Measured properties

In the laboratory, Mg shows a vacancy migration energy of 0.48 eV.